Values from experiment

Measurements on Al2O3 (linear up to 1763 K, VUV reflectance) yield a temperature slope of the gap of -1.1 meV/K.